Measurements on Fe16N2 (film, α'') yield a saturation magnetisation of 2.4 T.

Measurements on Co2MnGe (film, 298 K) yield a saturation magnetisation of 0.93 T.

Measurements on Fe0.942Si0.058 (composition converted from wt% Si) yield a saturation magnetisation of 2 T.

By experiment, one obtains for Ni0.2Mg0.8Fe2O4 (Fd-3m, ceramic, spinel, quenched from 1570 K, extrapolated to 0 K, 0 K) a saturation magnetisation of 0.35 T.